Reported measurements

## Ti3GeC2 (312 MAX phase, along c)
Measured results
linear thermal expansion coefficient: 9.1 10⁻⁶/K

## LiInS2 (along c, 293 K)
Measured results
linear thermal expansion coefficient: 6.8 10⁻⁶/K

## GeO2 (tetragonal, along c, 673 to 1073 K)
Measured results
linear thermal expansion coefficient: 3.8 10⁻⁶/K

## Cu (773 K)
Measured results
linear thermal expansion coefficient: 20 10⁻⁶/K

## Ti3SiC2
Measured results
linear thermal expansion coefficient: 8 10⁻⁶/K

## Zr (α (hexagonal))
Measured results
linear thermal expansion coefficient: 5.9 10⁻⁶/K

## RbBr (Fm-3m, rock-salt, 80 K)
Measured results
linear thermal expansion coefficient: 27.2 10⁻⁶/K

## Y3Fe5O12 (polycrystal, garnet, 298 K)
Measured results
linear thermal expansion coefficient: 8.3 10⁻⁶/K

## KI (Fm-3m, NaCl structure, 300 K)
Measured results
linear thermal expansion coefficient: 39.4 10⁻⁶/K

## Ge (130 K)
Measured results
linear thermal expansion coefficient: 3.62 10⁻⁶/K

## Cr (293 K)
Measured results
linear thermal expansion coefficient: 6.12 10⁻⁶/K

## Ca (mean, mostly over 0-100 C)
Measured results
linear thermal expansion coefficient: 22 10⁻⁶/K